Measured properties

Researchers measured Cd (from specific heat between half and 1.5 times theta, calorimetric) and found that its Debye temperature is 165 K.